Measured properties

Ni0.5Mn0.5 | measured | Néel temperature 1100 K
CoO (fcc magnetic-ion lattice) | measured | Néel temperature 291 K
NdMg3 (Fm-3m, DO3) | measured | Néel temperature 6.2 K
DyFeO3 (orthoferrite, ordering of Fe sublattice) | measured | Néel temperature 653 K
HoRhSi (Pnma, TiNiSi type, higher of two listed temperatures) | measured | Néel temperature 11 K
CeMg (Pm-3m, CsCl type, first-order transition) | measured | Néel temperature 19 K
Er (helical to paramagnetic transition) | measured | Néel temperature 85 K
CeZn | measured | Néel temperature 30 K
Gd2O3 (approximate) | measured | Néel temperature 1.6 K
Th0.6U0.4Co2Ge2 (I4/mmm, polycrystal, ThCr2Si2 type, U moments order; Co moments order ferromagnetically at lower temperature) | measured | Néel temperature 165 K
CsCoCl3(H2O)2 | measured | Néel temperature 3.4 K
Sr2MnO4 (I4/mmm, K2NiF4 type) | measured | Néel temperature 170 K